formula & method & unit cell \\
\hline
CaFeSi2O6 (pyroxene, synthetic) & experiment & a = 9.84 Å, b = 9.03 Å, c = 5.25 Å \\
Pd3Pb2Se2 & experiment & a = 5.89 Å \\
ZnF2 (P42/mnm) & experiment & a = 4.71 Å, c = 3.13 Å \\
NaAl(SiO3)2 (jadeite, 298 K) & experiment & a = 9.41 Å, b = 8.56 Å, c = 5.22 Å \\
LuAg2 (I4/mmm, MoSi2 type) & experiment & a = 3.63 Å, c = 9.11 Å \\
Cu4PbBiFeS6 (miharaite) & experiment & a = 10.84 Å \\
BiSeBr (298 K) & experiment & a = 8.18 Å, b = 10.47 Å, c = 4.11 Å \\
CuF2 & experiment & a = 4.59 Å, b = 4.54 Å, c = 3.32 Å \\
NiAs2 (rammelsbergite) & experiment & a = 3.54 Å, b = 4.79 Å \\
GaRu (Pm-3m, CsCl type) & experiment & a = 3.01 Å \\
Yb2(OH)5NO3(H2O) & experiment & a = 33.87 Å, b = 3.73 Å, c = 5.94 Å \\
Pu2Si3 (P6/mmm, pseudo-AlB2 type, silicon vacancies on AlB2-type lattice) & experiment & a = 3.88 Å, c = 4.09 Å \\